Experimental results

LaSi2 (298 K) | measured | formation enthalpy -44.4 kcal/mol
GdC2 (298 K) | measured | formation enthalpy -25 kcal/mol
KNO3 (298 K) | measured | formation enthalpy -117.8 kcal/mol
Cr2O3(H2O) (298 K) | measured | formation enthalpy -358 kcal/mol
GaP (298 K) | measured | formation enthalpy -24 kcal/mol
C (diamond, relative to graphite, selected value, 298 K) | measured | formation enthalpy 0.444 kcal/mol
In2Te (298 K) | measured | formation enthalpy -19 kcal/mol
(NH4)2S5 (298 K) | measured | formation enthalpy -69.4 kcal/mol
TiC (Fm-3m, NaCl type, 298 K) | measured | formation enthalpy -43.85 kcal/mol
In5S6 (298 K) | measured | formation enthalpy -185 kcal/mol
PbTiO3 (298 K) | measured | formation enthalpy -286.5 kcal/mol
PbO (291 K) | measured | formation enthalpy -52.46 kcal/mol
MoO2 (298 K) | measured | formation enthalpy -143 kcal/mol
Pd(OH)4 (298 K) | measured | formation enthalpy -169.4 kcal/mol
CsCl | measured | formation enthalpy -104 kcal/mol
Be3N2 (β, hexagonal, 298 K) | measured | formation enthalpy -136.5 kcal/mol